Values from experiment

In the laboratory, Cu0.4802Ni0.5198 (400 K) shows a resistivity of 49.5 μΩ cm. In the laboratory, ThC (Fm-3m, rock salt) shows a resistivity of 25 μΩ cm.